{"formula": "CeFe2Al10 (c-f hybridization gap, from shoulder or peak in optical conductivity, approximate, polarized optical reflectivity, 10 K)", "source": "measured", "optical gap [eV]": 0.1}
{"formula": "NaTaO3 (powder, perovskite, direct; as hydrothermally synthesized at 180 C, slightly off stoichiometry, Tauc plot)", "source": "measured", "optical gap [eV]": 3.9}
{"formula": "AgGaSe2 (approximate one-photon absorption edge, 298 K)", "source": "measured", "optical gap [eV]": 1.8}
{"formula": "C (amorphous, film, amorphous carbon, undoped, thermal CVD film on glass, UV-Vis-NIR transmittance, 298 K)", "source": "measured", "optical gap [eV]": 0.5}
{"formula": "CsSnCl3 (optical transmission)", "source": "measured", "optical gap [eV]": 2.9}
{"formula": "EuO (Fm-3m, rocksalt, absorption edge, approximate, paramagnetic state, 80 K)", "source": "measured", "optical gap [eV]": 1.2}
{"formula": "Y2Mo3O12 (undoped, sol-gel sample, absorbs water, optical absorption)", "source": "measured", "optical gap [eV]": 4.1}
{"formula": "CdPr2S4 (trigonal, approximate, optical absorption)", "source": "measured", "optical gap [eV]": 2.1}
{"formula": "ZnO (film, doped with 3% Al)", "source": "measured", "optical gap [eV]": 3.4}
{"formula": "CdS (P63mc, wurtzite, direct, n-type)", "source": "measured", "optical gap [eV]": 2.4}
{"formula": "(Al0.4Ga0.6)2O3 (film, ε, direct transition extrapolation, mist CVD film, optical absorption Tauc plot)", "source": "measured", "optical gap [eV]": 5.9}
{"formula": "Ge20Sn10Se61Sb9 (amorphous, film, Tauc plot)", "source": "measured", "optical gap [eV]": 1.4}